## CoO (below Néel temperature, 110 K)
Experimental results
elastic constant C12: 183 GPa

## GaAs (F-43m, zincblende)
Experimental results
elastic constant C12: 53.5 GPa

## KBr
Experimental results
elastic constant C12: 6 GPa

## CuGe2P3 (F-43m, E1, F-43m, 291 K)
Experimental results
elastic constant C12: 61.7 GPa